Researchers measured Mo40Fe40B20 (amorphous, metallic glass) and found that its hardness is 1950 kgf/mm².
Researchers measured InP (F-43m, zincblende) and found that its hardness is 520 kgf/mm².